## C (graphite, specific gravity at 60/60 F)
Experimental results
density: 2.26 g/cm³